Experimental results

Measurements on HgI2 (298 K) yield a formation enthalpy of -105.4 kJ/mol. By experiment, one obtains for Mn3O4 (298 K) a formation enthalpy of -1386.6 kJ/mol. Measurements on Ba3N2 (298 K) yield a formation enthalpy of -373 kJ/mol. Measurements on Mn3Al2Si3O12 (spessartine, 298 K) yield a formation enthalpy of -5686.9 kJ/mol. By experiment, one obtains for Ni0.80Se (synthesis at 1050 K, recalculated to 298.15 K, 298.15 K) a formation enthalpy of -66.2 kJ/mol. Measurements on NH4Cl (solid) yield a formation enthalpy of -315 kJ/mol. By experiment, one obtains for K2O (crIII, 298.15 K) a formation enthalpy of -361.7 kJ/mol. Measurements on ZnS (298 K) yield a formation enthalpy of -201.7 kJ/mol. By experiment, one obtains for AuI (298 K) a formation enthalpy of 1.3 kJ/mol. Measurements on Li2SeO4(H2O) (298.15 K) yield a formation enthalpy of -1420 kJ/mol. Measurements on FeCr2O4 (298 K) yield a formation enthalpy of -1459 kJ/mol. By experiment, one obtains for Ho2O3 (298 K) a formation enthalpy of -1882.4 kJ/mol. By experiment, one obtains for Sr(NO3)2 a formation enthalpy of -967 kJ/mol. Measurements on Na2SiO3 (amorphous) yield a formation enthalpy of -1507 kJ/mol. By experiment, one obtains for KHgBr3 a formation enthalpy of -550.2 kJ/mol. By experiment, one obtains for Ni3S4 (298 K) a formation enthalpy of -301.11 kJ/mol. Measurements on BaCO3 (298 K) yield a formation enthalpy of -1198 kJ/mol. By experiment, one obtains for ThOF2 (298 K) a formation enthalpy of -1665.2 kJ/mol. Measurements on Fe2Si2O6 (Pbca, ferrosilite, 298 K) yield a formation enthalpy of -2388.8 kJ/mol. Measurements on PrNi5 (uses interpolated dissolution enthalpy for Pr, 298 K) yield a formation enthalpy of -161 kJ/mol. By experiment, one obtains for BaF2 (Fm-3m, fluorite, 298 K) a formation enthalpy of -1200 kJ/mol. Measurements on NaCN (298 K) yield a formation enthalpy of -87.5 kJ/mol. By experiment, one obtains for MgSO3 (298 K) a formation enthalpy of -1007.8 kJ/mol. By experiment, one obtains for BaHPO4 (orthorhombic) a formation enthalpy of -1818 kJ/mol. By experiment, one obtains for Ca3WO6 (298 K) a formation enthalpy of -2930.5 kJ/mol. By experiment, one obtains for TiF4 (298 K) a formation enthalpy of -1650.1 kJ/mol. By experiment, one obtains for H2SeO4 (orthorhombic) a formation enthalpy of -533 kJ/mol. By experiment, one obtains for DyCl3 (C2/m, β, YCl3 type, 298 K) a formation enthalpy of -989.1 kJ/mol. Measurements on ThO2 (thorianite, cubic, 298 K) yield a formation enthalpy of -1227 kJ/mol. Measurements on Cr4C (Fm-3m, D8_4 (cubic chromium carbide, usually called Cr23C6), 298 K) yield a formation enthalpy of -68.6 kJ/mol. By experiment, one obtains for HfO2 (monoclinic, 298 K) a formation enthalpy of -1140 kJ/mol. By experiment, one obtains for Hg2Na3 a formation enthalpy of -94.4 kJ/mol.